formula	formation enthalpy (experimental) [kJ/mol]
HgO (yellow form, 298.15 K)	-90.2
NH4H2AsO4 (298.15 K)	-1059.8